FeS2 (Pnn2, marcasite, for Fe-S) by measurement -> bond length 2.23 Å